Band gap
- B4Ru4Sc: 0 eV
- CeRu4P12: 0.08 eV
- RuAsS: 1.2 eV
- Ru2Th: 0 eV